Laboratory data

## CdTe (cubic, 300 K)
Experimental results
elastic constant C44: 20.44 GPa